Cu3AsSe4 (I-42m)
Energy gap: 0.88 eV

CaPd2As2
Energy gap: 0 eV